Reported measurements

| formula | refractive index, measured |
|---|---|
| Zn3(PO4)2(H2O)4 (Pnma, at 589 nm, hopeite, least principal value) | 1.589 |